Measured properties

ZnCO3 (smithsonite, printed as specific gravity) by measurement -> density 4.43 g/cm³
Mn2SiO4 (tephroite) by measurement -> density 4.04 g/cm³
Cu0.655Zn0.345 (polycrystal, α, extruded bar, composition converted from weight percent, Zn as balance) by measurement -> density 8.448 g/cm³
PbI2 (powder, hexagonal, 298 K) by measurement -> density 6.097 g/cm³
Si3N4 (α) by measurement -> density 3.19 g/cm³
BN (ceramic, typical dense refractory, porosity 0-5%) by measurement -> density 2.25 g/cm³
Mg2SiO4 (forsterite, cobalt-doped) by measurement -> density 3.26 g/cm³
AlN (theoretical (fully dense)) by measurement -> density 3.26 g/cm³
In (293 K) by measurement -> density 7.3 g/cm³
Fe5(SO4)6(OH)2(H2O)20 (copiapite) by measurement -> density 2.1 g/cm³
RbI (273 K) by measurement -> density 3.56 g/cm³
MgFe4(OH)2(SO4)6(H2O)18 (copiapite, triclinic) by measurement -> density 2.1 g/cm³
Cu(IO3)2H2O (bellingerite) by measurement -> density 4.872 g/cm³
S4N4 by measurement -> density 2.2 g/cm³
Mn3O4 by measurement -> density 4.82 g/cm³
KInSn2S6 (trigonal, calculated from X-ray cell, 100 K) by measurement -> density 3.162 g/cm³
Eu2Ge2Se7 by measurement -> density 5.25 g/cm³
Pt3Si (Pnma, β, CFe3 type) by measurement -> density 17.19 g/cm³
Sc (hexagonal) by measurement -> density 2.989 g/cm³
Y6FeGe2S14 (hexagonal, calculated from X-ray cell) by measurement -> density 4.123 g/cm³
CaV6O16(H2O)3 (metahewettite, monoclinic) by measurement -> density 2.94 g/cm³
Kr (solid, solid state) by measurement -> density 2.82 g/cm³
In2O3 (film, ion-beam sputtered at 1000 eV, 99.4% dense) by measurement -> density 7.07 g/cm³
WP (Pnma, MnP type) by measurement -> density 12.06 g/cm³